Experimental results

| compound | unit cell, experimental |
|---|---|
| Cd3As2 (D5_9) | a = 8.97 Å, c = 12.68 Å |
| CaMg(CO3)2 (R-3, dolomite, hexagonal axes) | a = 4.808 Å, c = 16.01 Å |
| NaHSO4(H2O) (matteuccite) | a = 8.22 Å, b = 7.79 Å, c = 7.81 Å |
| PbNb3S6 (hexagonal Pb1/3NbS2 intercalate) | c = 14.813 Å |
| PbAl2O4 | a = 5.27 Å, b = 8.46 Å, c = 5.07 Å |
| FeBr2 (P-3m1, CdI2 type) | a = 3.772 Å |
| LaPO4 (monazite) | a = 6.831 Å, b = 7.071 Å, c = 6.503 Å |
| Cr0.33Mo0.67O2 (P42/mnm, rutile) | a = 4.696 Å, c = 2.886 Å |